Measured properties

formula & method & static permittivity \\
\hline
NiWO4 (eps22, at 5-500 kHz, 298 K) & experiment & 13.6 \\
GaAs (F-43m, zincblende, 300 K) & experiment & 12.85 \\
AlN (P63mc, film, wurtzite, c-textured sputtered film, along c) & experiment & 10 \\
GaN (P63mc, wurtzite, in the basal plane) & experiment & 9.28 \\
K0.5Na0.5NbO3 (ceramic, orthorhombic, air-fired) & experiment & 290 \\
Ca0.7La0.15Nd0.15Ti0.7Ga0.15Al0.15O3 (ceramic, at microwave frequency) & experiment & 45 \\
Ag3AsS3 (proustite, unclamped, 20 MHz, along c, 298 K) & experiment & 20 \\
Al2O3 (ceramic, 99.5% alumina substrate) & experiment & 10 \\
CsBr & experiment & 6.5 \\
GaSb (at photon energy equal to exciton binding energy) & experiment & 15.69 \\
BaTiO3 (ceramic, unpolarized ceramic) & experiment & 1600 \\
Al2O3 (amorphous, film, sputtered, 298 K) & experiment & 9.08 \\
ZrO2 (film, orthorhombic, annealed at 1073 K, on Si with interfacial SiO2, at 1 MHz) & experiment & 24.5 \\
Mg2Si & experiment & 20 \\
Pb0.85Ca0.15ZrO3 (ceramic, orthorhombic perovskite, approximate) & experiment & 79 \\
Ba3MgNb0.5Ta1.5O9 (ceramic, microwave frequency) & experiment & 25.5 \\